Task: give the experimental result for Cd.
Answer: elastic constant C33 50 GPa

Q: What elastic constant C33 has been measured for Al2O3 (800 K)?
A: 480 GPa.

Task: give the experimental result for Al2O3 (R-3c, corundum, 1200 K).
Answer: elastic constant C33 461 GPa

Q: What elastic constant C33 has been measured for B5.6C (298 K)?
A: 535 GPa.

Task: give the experimental result for Co (hcp).
Answer: elastic constant C33 358 GPa

Task: give the experimental result for Mg (P63/mmc, hcp, 80 K).
Answer: elastic constant C33 66 GPa

Task: give the experimental result for Mg2SiO4 (forsterite).
Answer: elastic constant C33 236 GPa

Task: give the experimental result for ZnO (zincite, constant electric field, 298 K).
Answer: elastic constant C33 210 GPa

Q: What elastic constant C33 has been measured for PbMoO4 (tetragonal 4/m)?
A: 92 GPa.

Q: What elastic constant C33 has been measured for ZrSiO4 (I41/amd, zircon, nonmetamict, 298 K)?
A: 489 GPa.

Q: What elastic constant C33 has been measured for Al2O3 (sapphire)?
A: 496 GPa.

Q: What elastic constant C33 has been measured for CaMg(SiO3)2 (monoclinic, monoclinic, unique axis along z)?
A: 175 GPa.

Q: What elastic constant C33 has been measured for AlN (P63mc, wurtzite, 300 K)?
A: 390 GPa.

Q: What elastic constant C33 has been measured for C (graphite, highly oriented pyrolytic graphite)?
A: 37 GPa.

Task: give the experimental result for Co (hexagonal, adiabatic, 298 K).
Answer: elastic constant C33 358 GPa

Task: give the experimental result for YLiF4.
Answer: elastic constant C33 156 GPa